According to lab measurements, Au2Al has a melting point of 624 °C.